Laboratory data

| formula | activation energy of diffusion [kJ/mol], experimental |
|---|---|
| Fe (Fm-3m, γ, for Mo) | 247 |
| Al (fcc, assessed from compiled data, bulk lattice diffusion, for Al, 298 to 933 K) | 127.2 |
| Zr (Im-3m, β (bcc), for H) | 34.8 |
| Ag0.524Zn0.476 (polycrystal, for Ag, 673 to 883 K) | 73.7 |
| Fe (for H) | 5.6 |
| Al2O3 (polycrystal, for Na, 1473 to 2023 K) | 209 |
| Ge (for H, 1000 to 1200 K) | 36.7 |
| Cu (polycrystal, for V, 995 to 1342 K) | 215 |
| Cu0.98Al0.02 (interdiffusion, for Al, 973 to 1178 K) | 160 |
| Ag (self-diffusion, vacancy mechanism, for Ag) | 174 |
| Sn (volume diffusion, 113Sn/123Sn tracer, for Sn, 423 to 498 K) | 95.5 |
| Fe (Im-3m, α (bcc), for Cr) | 240 |
| Fe (α, for H, 298 to 353 K) | 7.34 |
| Ag0.7Zn0.3 (polycrystal, for Ag, 773 to 973 K) | 150.7 |
| Fe (for S, 1473 to 1623 K) | 202.6 |
| Cr0.112Fe0.115Ni0.773 (polycrystal, for Cr, 1298 to 1548 K) | 278.2 |